Laboratory data

composition	unit cell (experimental)
HfHo2S5 (orthorhombic)	a = 11.41 Å, b = 7.2 Å, c = 7.78 Å
CaSn(BO3)2 (R-3, nordenskioldine)	a = 4.85 Å
K2Hg(CN)4 (Fd-3m, spinel)	a = 12.76 Å
KLiS (P4/nmm, anti-PbFCl)	a = 4.32 Å, c = 6.96 Å
Ho0.8Gd0.2Al2	a = 7.82 Å
(PNCl2)4 (P42/n)	a = 10.79 Å, c = 5.93 Å
Ge (fcc lattice)	a = 5.66 Å
CeMg3 (cubic)	a = 7.38 Å
CaSe (Fm-3m, NaCl type, 298 K)	a = 5.92 Å
NO2ClO4 (solid)	a = 9.16 Å, b = 7.08 Å, c = 7.3 Å
Ca5(PO4)3OH (hexagonal)	c = 6.88 Å
La1.3Sr0.7CuO4 (I4/mmm, powder, K2NiF4 type, nominal Sr content, oxygen content not fixed)	a = 3.76 Å, c = 13.16 Å
Na13H3Cu4(H2O)2(CuW9O34)2(H2O)39	a = 13.05 Å, b = 17.73 Å, c = 21 Å
La2Si2O7 (type A (tetragonal))	a = 6.79 Å, c = 24.87 Å
Mn0.4Zr0.6F3.2 (Fm-3m, cubic, ReO3 type, approximate value)	a = 8.15 Å
Ag7PbP3S12 (monoclinic, 298 K)	a = 10.74 Å, b = 9.9 Å, c = 21.08 Å
CdF2 (Fm-3m, CaF2 type)	a = 5.41 Å
CdI2 (γ)	a = 4.24 Å, c = 20.5 Å
ErCrO3 (orthorhombic)	b = 5.51 Å
Co0.4Mg1.6SnO4 (Fd-3m, spinel)	a = 8.65 Å
Ti3AlC2 (312 MAX phase)	a = 3.08 Å, c = 18.58 Å
MnFe2O3.25 (wustite, reduced sample)	a = 4.34 Å
Cr (Im-3m, bcc, 298 K)	a = 2.9 Å
LuOBr (P4/nmm, PbFCl type)	a = 3.77 Å, c = 8.39 Å
LaO (Fm-3m, rock salt, phase prepared at high pressure)	a = 5.14 Å
CsReO4 (orthorhombically distorted scheelite)	a = 5.74 Å, b = 5.97 Å, c = 14.24 Å
Rh2MnSn (Fm-3m, L2_1 Heusler, 293 K)	a = 6.24 Å
AgTlPbAs2S5 (hatchite, triclinic)	a = 9.22 Å
Sr0.5Pb0.5WO4 (I41/a, powder, scheelite)	a = 5.44 Å, c = 12 Å
Y2Zr2O7	a = 10.38 Å
SnTe3O8 (cubic)	a = 11.14 Å
Mg2Pb (Fm-3m, anti-fluorite, 298 K)	a = 6.81 Å